Values from experiment

In the laboratory, NiZn (Pm-3m, β, CsCl type, high-temperature phase) shows a unit cell of a = 2.914 Å.
According to lab measurements, Ti (Im-3m, β (A2), 1200 K) has a unit cell of a = 3.32 Å.
According to lab measurements, CdSe0.65Te0.35 (F-43m, powder, zincblende, minor cubic phase in hexagonal sample) has a unit cell of a = 6.24 Å.
According to lab measurements, NiTa2O6 (trirutile) has a unit cell of a = 4.7 Å, c = 9.1 Å.